formula	magnetic anisotropy constant (measured) [MJ/m³]
Mn0.4Fe2.6O4 (90 K)	-0.017
CoFe2O4 (spinel, K1, 473 K)	0.0066